Measured properties

PbZr0.55Ti0.45O3 (ceramic, poled, K3 along poling axis, along c, 298 K) by measurement -> static permittivity 500
BaAl2Si2O8 (ceramic, at microwave frequency) by measurement -> static permittivity 6.4
Ca0.67Nd0.33Ti0.67Al0.33O3 (ceramic, microwave frequency) by measurement -> static permittivity 42
GaAs (high resistivity) by measurement -> static permittivity 13
Ge (approximate value) by measurement -> static permittivity 16
KF by measurement -> static permittivity 5.5
ZrSiO4 (I41/amd, zircon, at high radio frequency, along c) by measurement -> static permittivity 13
Ba3NiTa2O9 (ceramic, at 7 GHz) by measurement -> static permittivity 23
Ba2NaNb5O15 (along c, 298 K) by measurement -> static permittivity 51
CoTiO3 (ceramic, at microwave frequency) by measurement -> static permittivity 20
BaZr0.35Ti0.65O3 (film, perovskite, zero field, polycrystalline film on Pt/Ti/SiO2/Si) by measurement -> static permittivity 419
PbZr0.95Ti0.05O3 (ceramic, doped with 0.8 mol% WO3) by measurement -> static permittivity 303
Zn1.6Ti0.12Zr0.48Fe0.8O4 (β) by measurement -> static permittivity 35
KB5O8(H2O)4 (orthorhombic, eps22, constant strain, along Y) by measurement -> static permittivity 4.6
Ba4(La0.38Sm0.5Bi0.12)9.333Ti18O54 (ceramic, at 3.7 GHz) by measurement -> static permittivity 111
BaTiO3 (ceramic, tetragonal perovskite, poled, free (constant stress), along poling axis) by measurement -> static permittivity 1700